Laboratory data

Q: What formation enthalpy has been measured for WO3 (298 K)?
A: -200.9 kcal/mol.

Task: give the experimental result for Ni(OH)3 (precipitated solid, 291 K).
Answer: formation enthalpy -163.2 kcal/mol

Q: What formation enthalpy has been measured for MoC0.7 (uncertainty ±2.0 kcal/mol, 298.15 K)?
A: -3 kcal/mol.

Task: give the experimental result for AlH3 (hexagonal, 298 K).
Answer: formation enthalpy -2.75 kcal/mol

Q: What formation enthalpy has been measured for Zn(OH)2 (amorphous, 291 K)?
A: -153.5 kcal/mol.

Q: What formation enthalpy has been measured for Mo3Si (298 K)?
A: -27.82 kcal/mol.

Task: give the experimental result for U3Si2 (298 K).
Answer: formation enthalpy -40.8 kcal/mol

Q: What formation enthalpy has been measured for MgO (Fm-3m, rock salt)?
A: -143.9 kcal/mol.